Measured properties

By experiment, one obtains for NbN (nitrided wire) a superconducting temperature of 16.1 K. By experiment, one obtains for YBa2Cu3O6.95 (Ortho-I, maximum versus oxygen content) a superconducting temperature of 93 K. Measurements on Pb90Cu10 (amorphous, film) yield a superconducting temperature of 6.5 K. Measurements on ScMo6S8 (Chevrel phase) yield a superconducting temperature of 3.6 K. Measurements on CaLaBaCu3O7 (ceramic, onset of diamagnetic transition) yield a superconducting temperature of 79 K. By experiment, one obtains for TaSe2 (4H, approximate) a superconducting temperature of 2.9 K. By experiment, one obtains for Ca6(Sc0.4Ti0.6)5O14Fe2As2 (nominal composition) a superconducting temperature of 42 K. By experiment, one obtains for YBa2Cu3O7 (nominal O7-δ) a superconducting temperature of 93 K. Measurements on InPb yield a superconducting temperature of 6.65 K. Measurements on (Nb0.95Mo0.05)3Al (Pm-3n, Cr3Si type) yield a superconducting temperature of 13.4 K. Measurements on RhGe4 (hexagonal) yield a superconducting temperature of 2.5 K. Measurements on Mo0.42Re0.58 yield a superconducting temperature of 6.35 K. By experiment, one obtains for V3Si (Pm-3n, A15, irradiated by fast neutrons, 22.2e18 cm-2) a superconducting temperature of 7.4 K. Measurements on HgBa2Ca3Cu4O10 (P4/mmm, maximum Tc, oxygen content 10+δ) yield a superconducting temperature of 127 K. By experiment, one obtains for YBa2Cu2.88Zn0.12O7 (polycrystal) a superconducting temperature of 50 K. Measurements on SmFeAsO0.9F0.1 yield a superconducting temperature of 57.5 K.